## Bi0.5Na0.4K0.1TiO3 (ceramic, perovskite, poled; magnitude only)
Lab-measured results
piezoelectric coefficient d31: 46.9 pC/N

## BaTiO3 (tetragonal, single-domain)
Lab-measured results
piezoelectric coefficient d31: -33.4 pC/N

## K0.5Na0.5NbO3 (ceramic, orthorhombic, sintered at 1080 C)
Lab-measured results
piezoelectric coefficient d31: -30 pC/N

## Pb(Zr0.52Ti0.48)O3 (ceramic, perovskite, poled ceramic, 298 K)
Lab-measured results
piezoelectric coefficient d31: -93.5 pC/N